{"formula": "Ni (polycrystal, fcc, 99.97% min purity commercial nickel, 1366 K)", "source": "measured", "resistivity [μΩ cm]": 51.04}